Reported measurements

[measured] Ga2O3 (C2/m, film, 4.8e+17 carriers per cm³, β, n-type, Si-doped, heteroepitaxial on 6° off-axis sapphire, Hall, 298 K): electron mobility = 107 cm²/(V s)
[measured] Si (typical bulk value, 298 K): electron mobility = 1300 cm²/(V s)
[measured] Ge (conductivity below 1 S/cm at 300 K, Hall, 300 K): electron mobility = 4200 cm²/(V s)
[measured] GaP (F-43m, 2e+17 carriers per cm³, zincblende, n-type, 298 K): electron mobility = 130 cm²/(V s)
[measured] GaAs (film, 5.9e+14 carriers per cm³, n-type epitaxial layer, carrier density at 300 K, Hall, 77 K): electron mobility = 92000 cm²/(V s)
[measured] PbTe (5e+16 carriers per cm³, n-type, 77 K): electron mobility = 33200 cm²/(V s)
[measured] Ga0.39In0.61As0.85P0.15 (film, 3.2e+15 carriers per cm³, n-type, VPE-grown, 300 K): electron mobility = 7900 cm²/(V s)
[measured] ZnO (5e+17 carriers per cm³, n-type, undoped, as-grown, Bridgman growth, 298 K): electron mobility = 153 cm²/(V s)
[measured] C (diamond, approximate, 300 K): electron mobility = 2200 cm²/(V s)
[measured] Ga2O3 (C2/m, film, β, unintentionally doped, MOCVD-grown, peak mobility, Hall, 75 K): electron mobility = 1350 cm²/(V s)
[measured] SnO2 (film, 3.5e+19 carriers per cm³, spatial ALD, H2O2 oxidant, 250 sccm carrier gas, oxygen-deficient): electron mobility = 3.8 cm²/(V s)
[measured] InP (film, 5.6e+15 carriers per cm³, undoped, 3 um GSMBE layer, Hall, 300 K): electron mobility = 3780 cm²/(V s)